Values from experiment

| composition | longitudinal speed of sound [km/s], experimental |
|---|---|
| SiO2 (coesite, 298 K) | 8.2 |
| ZnO (P63mc, wurtzite, Hill average from single-crystal constants, 293 K) | 6 |
| CsI (Pm-3m, CsCl type, Hill average of single-crystal elastic constants, 286 K) | 2.225 |
| LiNbO3 (3m, along [100]) | 6.57 |
| Al2O3 (isotropic average from single-crystal moduli, 300 K) | 10.88 |
| KAl2(AlSi3O10)(OH)2 (muscovite, 298 K) | 5.81 |
| Na0.62WO3 (cubic, Hill average from measured single-crystal constants, 508 K) | 7.266 |
| SiO2 (P42/mnm, stishovite, Hill average from single-crystal constants, 298 K) | 11.771 |
| Cu (approximate) | 5.01 |
| MgO (Fm-3m, rock salt, Hill average of single-crystal constants, 293 K) | 9.709 |
| TiB2 (ceramic, average over several tests) | 11.3 |
| KI (298 K) | 2.57 |
| LiBr (298 K) | 3.62 |
| NaCl (rock salt) | 4.6 |
| Sr(NO3)2 (cubic, along [110], 298 K) | 4.05 |
| KF (Fm-3m, polycrystal, NaCl structure, derived from elastic constants and density, VRH average) | 4.63 |
| CdTe (F-43m, zincblende, along [100]) | 3.02 |
| Ge (Fd-3m, diamond, along [110]) | 5.39 |
| Al2SiO5 (Pnma, sillimanite, Reuss average of single-crystal stiffnesses) | 9.35 |
| GaP (F-43m, zincblende, along [111]) | 6.63 |
| KAl2(AlSi3O10)(OH)2 (muscovite, along [101]) | 4.7 |
| ZnSe (along [111], 300 K) | 4.75 |
| W | 5.22 |
| MgO (Fm-3m, polycrystal, rock salt) | 9.72 |
| ZnO (300 K) | 6.4 |
| MgAl2O4 (isotropic average from single-crystal moduli, 750 K) | 9.73 |
| NbO2 (tetragonal, Hill average from single-crystal constants, 296 K) | 7.832 |
| CsI (along [111]) | 2.154 |
| ZnTe (along [110]) | 3.87 |
| Mg0.85Fe0.15SiO3 (orthopyroxene, along [010]) | 7.043 |
| Be3Al2Si6O18 (P6/mcc, beryl, sample of density 2.724 g/cm3, Hill average from single-crystal elastic constants, 298 K) | 10.168 |
| BaSO4 (Pnma, barite) | 4.37 |